formula	refractive index (experimental)
SiO2 (at 750 nm, α-quartz, in the basal plane)	1.5394
YLiF4 (I41/a, at 700 nm, Nd-doped laser crystal, along c)	1.4741
Cu (film, at 619.9 nm)	0.272
Na8Al6Si6O24(OH)2(H2O)2 (P63, at 589 nm, hydroxycancrinite, in the basal plane)	1.494
Ca4Al2O7(H2O)12 (at 589 nm, greatest principal value)	1.534
TiO2 (P42/mnm, at 546 nm, rutile, along c, 298 K)	2.9467
SiO2 (at 589 nm, quartz, average over directions)	1.55
ZrSiO4 (at 589 nm, zircon, approximate, in the basal plane)	1.923